The conduction band of LuPO4 lies around 8.27 eV above its valence band. CeRu4P12 is a narrow-gap material. Its gap is about 0.08 eV.